Laboratory data

TiO2 (amorphous, film, reactive ion plated film, approximate value) | experimental | Young's modulus 150 GPa
BN (ceramic, hexagonal, hot-pressed, 97% BN, perpendicular to molding pressure, 973 K) | experimental | Young's modulus 3.5 GPa
Be2C (1493 K) | experimental | Young's modulus 262 GPa
Ni (polycrystal, annealed, magnetically polarised at 160 A/m) | experimental | Young's modulus 200 GPa
SiC (sample density 3.120 g/cm3, 298 K) | experimental | Young's modulus 410 GPa
Cu | experimental | Young's modulus 115 GPa
W (same in all crystal directions) | experimental | Young's modulus 393 GPa
(ZrO2)0.97(Y2O3)0.03 (ceramic, 298 K) | experimental | Young's modulus 205 GPa
Fe80B20 (amorphous, metallic glass) | experimental | Young's modulus 169 GPa
Sn (β, along [001]) | experimental | Young's modulus 68 GPa
BaSnO3 (ceramic, cubic) | experimental | Young's modulus 244 GPa
TiB2 (ceramic, hot pressed, typical value) | experimental | Young's modulus 540 GPa
ZrO2 (ceramic, sample density 5.65 g/cm3) | experimental | Young's modulus 142 GPa
Ti0.7Nb0.3 (polycrystal, annealed 800 °C and water quenched) | experimental | Young's modulus 66 GPa
C (amorphous, film, sputtered carbon film) | experimental | Young's modulus 410 GPa
W (wire) | experimental | Young's modulus 406 GPa
SiC (ceramic, density 3.1 g/cm3) | experimental | Young's modulus 414 GPa
Cd | experimental | Young's modulus 64 GPa
Mg87.5Ca5Ni7.5 (amorphous, rapidly quenched ribbon) | experimental | Young's modulus 47 GPa
Al2O3 (ceramic, extrapolated to zero porosity, 298 K) | experimental | Young's modulus 422 GPa
SiC (F-43m, polycrystal, 3C, coated-particle layer deposited at 1300 C, no additions, 298 K) | experimental | Young's modulus 424 GPa
Bi0.5Sb1.5Te3 (polycrystal, ball milled, spark plasma sintered, grain size about 0.5 um) | experimental | Young's modulus 48 GPa
Al23O27N5 (ceramic) | experimental | Young's modulus 315 GPa
Ti3Al (DO19) | experimental | Young's modulus 145 GPa
Pb(NbO3)2 (ceramic, poled) | experimental | Young's modulus 29 GPa
Si ((111) face, about 20 nm indentation depth) | experimental | Young's modulus 200 GPa
Cu (polycrystal, commercial and highly worked copper) | experimental | Young's modulus 120 GPa
CaF2 (polycrystal, coarse-grained) | experimental | Young's modulus 111 GPa
Cu (typical value, 298 K) | experimental | Young's modulus 110 GPa
Au (minimum over directions, along [100]) | experimental | Young's modulus 41 GPa
Si (along [110]) | experimental | Young's modulus 168 GPa
C (diamond, along [110], 298 K) | experimental | Young's modulus 1160 GPa